When Si (emission activation energy, for aluminium-vacancy pair) is measured, the defect level above the valence band is 0.52 eV.
When Si (acceptor level, substitutional, for Pt) is measured, the defect level above the valence band is 0.92 eV.
Researchers measured GaAs (acceptor, Ga site, for Cu) and found that its defect level above the valence band is 0.44 eV.
Researchers measured CdTe (acceptor, Cd site, for Ag) and found that its defect level above the valence band is 0.107 eV.
When Si (donor, probably interstitial, for W) is measured, the defect level above the valence band is 0.4 eV.
Researchers measured GaAs (hole trap, near active/buffer layer interface of MESFET, for Cr) and found that its defect level above the valence band is 0.91 eV.
When C (Fd-3m, diamond, acceptor, substitutional, for B) is measured, the defect level above the valence band is 0.37 eV.
When Ge (Ni-doped p-type samples, for Ni) is measured, the defect level above the valence band is 0.23 eV.
Researchers measured Si (diffused Fe, level depends on quenching rate, for Fe) and found that its defect level above the valence band is 0.43 eV.
When Si (double acceptor level, for Zn, 298 K) is measured, the defect level above the valence band is 0.57 eV.
When Cu2O (acceptor, for Cu vacancy) is measured, the defect level above the valence band is 0.3 eV.
When SiC (6H, acceptor, deep boron D centre, for B-C vacancy pair) is measured, the defect level above the valence band is 0.55 eV.
Researchers measured Ge (acceptor, Ge site, for B) and found that its defect level above the valence band is 0.0104 eV.
Researchers measured Si (p-type, electron-irradiated, for interstitial carbon-interstitial oxygen pair) and found that its defect level above the valence band is 0.38 eV.
Researchers measured SrTiO3 (acceptor, approximate, for Fe, 973 K) and found that its defect level above the valence band is 0.6 eV.
Researchers measured GaAs (acceptor, for Mn) and found that its defect level above the valence band is 0.12 eV.